Values from experiment

AgGaSe2 was studied experimentally, and its melting point equals 847 °C.